Reported measurements

WSi2 (293 K) was studied experimentally, and its resistivity equals 12.5 μΩ cm.

As measured, Cu (293 K) is found to have a resistivity of 1.68 μΩ cm.

Cu (electrolytic, 478 K) was studied experimentally, and its resistivity equals 2.92 μΩ cm.

Sr was studied experimentally, and its resistivity equals 13 μΩ cm.

Cr2AlC (300 K) was studied experimentally, and its resistivity equals 74 μΩ cm.

Tm (polycrystal, 273.2 K) was studied experimentally, and its resistivity equals 67 μΩ cm.

Au (ideal, residual resistivity subtracted, 160 K) was studied experimentally, and its resistivity equals 1.12 μΩ cm.

PtO2 (rutile or MoO2 type, possibly a semimetal, 300 K) was studied experimentally, and its resistivity equals 600 μΩ cm.

As measured, Ni (polycrystal, 973.2 K) is found to have a resistivity of 40 μΩ cm.

As measured, Cu (473 K) is found to have a resistivity of 2.96 μΩ cm.

As measured, NbC is found to have a resistivity of 20 μΩ cm.

Fe (99.99% pure, 298 K) was studied experimentally, and its resistivity equals 9.7 μΩ cm.

As measured, Cu0.955Ge0.045 (annealed at 980 C for 24 h, 77 K) is found to have a resistivity of 14.81 μΩ cm.

Th (973.2 K) was studied experimentally, and its resistivity equals 53.6 μΩ cm.

As measured, Cu0.938Pd0.062 (90 wt% Cu, 300 K) is found to have a resistivity of 7.08 μΩ cm.

Gd (along a, 298 K) was studied experimentally, and its resistivity equals 135 μΩ cm.

As measured, Al (approximate, 298 K) is found to have a resistivity of 2.7 μΩ cm.

Pu (beta, 473 K) was studied experimentally, and its resistivity equals 110 μΩ cm.

As measured, Re (hcp, 973 K) is found to have a resistivity of 63 μΩ cm.

As measured, Os (273 K) is found to have a resistivity of 8.47 μΩ cm.

As measured, Tl (293 K) is found to have a resistivity of 16.6 μΩ cm.

Sb (in the basal plane) was studied experimentally, and its resistivity equals 43 μΩ cm.

LaSn3 (300 K) was studied experimentally, and its resistivity equals 19.5 μΩ cm.

As measured, Au (film, evaporated or sputtered, 295 K) is found to have a resistivity of 2.2 μΩ cm.

Au0.1526Pd0.8474 (293 K) was studied experimentally, and its resistivity equals 19.53 μΩ cm.

Au (pure, annealed, 293 K) was studied experimentally, and its resistivity equals 2.3 μΩ cm.

Os (293 K) was studied experimentally, and its resistivity equals 8.4 μΩ cm.

As measured, ZrB2 (293 K) is found to have a resistivity of 12.1 μΩ cm.

As measured, Rb (312.64 K) is found to have a resistivity of 14.21 μΩ cm.

As measured, Nb0.33Ti0.67 (arc-melted, cold rolled, 300 K) is found to have a resistivity of 125 μΩ cm.

Mn (α, residual resistivity subtracted, 80 K) was studied experimentally, and its resistivity equals 127.5 μΩ cm.

As measured, Ir (1000 K) is found to have a resistivity of 20.1 μΩ cm.